Experimental results

Ga0.66In0.34As (polycrystal, 1e+19 carriers per cm³, 300 K) | lab-measured | hole mobility 80 cm²/(V s)
Sb2Te3 (film, 1.1e+19 carriers per cm³, Hall) | lab-measured | hole mobility 457 cm²/(V s)